Measured properties

Task: give the experimental result for C (diamond, average for natural mineral samples).
Answer: density 3.5 g/cm³

Task: give the experimental result for Na2SO4 (Fddd, thenardite, X-ray density from cell).
Answer: density 2.7 g/cm³

Task: give the experimental result for PbCl2 (cotunnite).
Answer: density 5.9 g/cm³

Task: give the experimental result for FeCO3 (R-3c, siderite, calcite type, specific gravity).
Answer: density 4 g/cm³

Task: give the experimental result for Cu (Fm-3m, fcc).
Answer: density 9 g/cm³

Task: give the experimental result for AlF3(H2O)3 (P4/n, rosenbergite, from unit cell).
Answer: density 2.1 g/cm³

Task: give the experimental result for Cd4SiS6 (monoclinic, calculated from X-ray cell).
Answer: density 4.4 g/cm³

Task: give the experimental result for LaNi0.5Ti0.5O3 (perovskite, X-ray density).
Answer: density 6.6 g/cm³

Task: give the experimental result for Ag2Sr3Ge2S8 (cubic, calculated from X-ray cell).
Answer: density 4.2 g/cm³

Task: give the experimental result for KClO3 (293 K).
Answer: density 2.3 g/cm³

Task: give the experimental result for Pb5(AsO4)3Cl (mimetite).
Answer: density 7.2 g/cm³

Task: give the experimental result for AgI (iodargyrite).
Answer: density 5.5 g/cm³